{"formula": "CoF2 (298 K)", "source": "lab-measured", "density [g/cm³]": 4.46}
{"formula": "K4Cu4OCl10 (C2/c, ponomarevite, measured specific gravity)", "source": "lab-measured", "density [g/cm³]": 2.78}
{"formula": "PbTe (Fm-3m, altaite, 298 K)", "source": "lab-measured", "density [g/cm³]": 8.15}
{"formula": "FeTiH1.06 (tetragonal)", "source": "lab-measured", "density [g/cm³]": 5.88}
{"formula": "PbO (Pbcm, massicot)", "source": "lab-measured", "density [g/cm³]": 9.642}
{"formula": "FeS2 (Pa-3, pyrite, at STP)", "source": "lab-measured", "density [g/cm³]": 5.012}
{"formula": "NaH (Fm-3m, rock salt, X-ray density)", "source": "lab-measured", "density [g/cm³]": 1.36}
{"formula": "Ca5In2Sb6 (orthorhombic, calculated density)", "source": "lab-measured", "density [g/cm³]": 4.9}
{"formula": "Se (P21/c, δ monoclinic (Se8 rings))", "source": "lab-measured", "density [g/cm³]": 4.512}
{"formula": "FeAsS (arsenopyrite, approximate, natural mineral)", "source": "lab-measured", "density [g/cm³]": 6}
{"formula": "ZrO2 (monoclinic, theoretical (fully dense))", "source": "lab-measured", "density [g/cm³]": 5.83}
{"formula": "GeTe (solid at melting point, 998 K)", "source": "lab-measured", "density [g/cm³]": 5.97}
{"formula": "Na2SO3 (288 to 298 K)", "source": "lab-measured", "density [g/cm³]": 2.63}
{"formula": "NaNd3GeS7 (hexagonal, calculated from X-ray cell)", "source": "lab-measured", "density [g/cm³]": 4.905}
{"formula": "GeSb4Te4 (trigonal, calculated from X-ray cell)", "source": "lab-measured", "density [g/cm³]": 6.507}
{"formula": "PbIn6Te10 (rhombohedral)", "source": "lab-measured", "density [g/cm³]": 6.03}
{"formula": "H6TeO6 (cubic)", "source": "lab-measured", "density [g/cm³]": 3.2}
{"formula": "Pr2Si2O7 (P21/c, α, X-ray density)", "source": "lab-measured", "density [g/cm³]": 4.9}
{"formula": "UO3", "source": "lab-measured", "density [g/cm³]": 7.3}
{"formula": "PbFe3PO4SO4(OH)6 (R3m, corkite)", "source": "lab-measured", "density [g/cm³]": 4.295}
{"formula": "Cu (initial density of shock-test sample)", "source": "lab-measured", "density [g/cm³]": 8.93}
{"formula": "CaAl2O4(H2O)10 (printed as relative density)", "source": "lab-measured", "density [g/cm³]": 1.72}
{"formula": "NaAlSi2O6 (jadeite, natural mineral, from specific gravity)", "source": "lab-measured", "density [g/cm³]": 3.245}
{"formula": "S (α)", "source": "lab-measured", "density [g/cm³]": 2.1}
{"formula": "(ZrO2)0.97(Y2O3)0.03 (ceramic, tetragonal, hot isostatically pressed, about 0% porosity, contains some HfO2)", "source": "lab-measured", "density [g/cm³]": 6.047}
{"formula": "Ca2UO5 (P21/c, 294.65 K)", "source": "lab-measured", "density [g/cm³]": 5.55}
{"formula": "As (hexagonal)", "source": "lab-measured", "density [g/cm³]": 5.73}
{"formula": "CaCO3 (R-3c, calcite, theoretical (fully dense) reference density)", "source": "lab-measured", "density [g/cm³]": 2.71}
{"formula": "Mg3As2 (298 K)", "source": "lab-measured", "density [g/cm³]": 3.148}
{"formula": "(CaO)3(Al2O3)(CaCl2)(H2O)10 (α)", "source": "lab-measured", "density [g/cm³]": 2.03}
{"formula": "Si3N4 (amorphous, film, sputtered)", "source": "lab-measured", "density [g/cm³]": 3.1}
{"formula": "Cr3Si (cubic, theoretical density)", "source": "lab-measured", "density [g/cm³]": 6.45}